Measurements on Fe3O4 (film, (111) face, desorption energy, chemisorbed styrene, for C8H8) yield a heat of adsorption of 118 kJ/mol. By experiment, one obtains for Ni ((111) face, molecular, initial, for N2) a heat of adsorption of 20 kJ/mol. Measurements on W (polycrystal, zero coverage limit, for H2, 298 K) yield a heat of adsorption of 184 kJ/mol. Measurements on SiO2 (silicalite (MFI), microporous pure-silica zeolite, zero loading, for O2) yield a heat of adsorption of 16.3 kJ/mol. Measurements on Ni (polycrystal, zero coverage limit, for O2, 298 K) yield a heat of adsorption of 500 kJ/mol. Measurements on TiO2 ((110) face, dissociative adsorption, surface with defects, for H2O) yield a heat of adsorption of 176 kJ/mol. Measurements on W ((110) face, single W adatom binding energy, derived from desorption field with work function 5.5 eV, for W) yield a heat of adsorption of 513 kJ/mol. Measurements on Mn (polycrystal, zero coverage limit, for O2, 298 K) yield a heat of adsorption of 630 kJ/mol. Measurements on Cr2O3 ((001) face, dissociative adsorption, for H2O) yield a heat of adsorption of 121 kJ/mol. Measurements on Mn (dissociative, zero-coverage limit, for H2) yield a heat of adsorption of 71 kJ/mol. Measurements on C (graphite, for Xe) yield a heat of adsorption of 15.5 kJ/mol. Measurements on Pt ((111) face, zero coverage, annealed surface with perfect (1x1) LEED pattern, for H2) yield a heat of adsorption of 41.2 kJ/mol. By experiment, one obtains for Ni (for O2) a heat of adsorption of 628 kJ/mol. Measurements on Ni (polycrystal, zero coverage limit, for CO2, 298 K) yield a heat of adsorption of 222 kJ/mol. Measurements on Mo (dissociative, for H2) yield a heat of adsorption of 113 kJ/mol. By experiment, one obtains for TiO2 ((110) face, approximate average of several data, for H2O) a heat of adsorption of 90 kJ/mol.